Laboratory data

compound & method & refractive index \\
\hline
K2Co(SO4)2(H2O)6 (at 434 nm, monoclinic, greatest principal value) & experiment & 1.5105 \\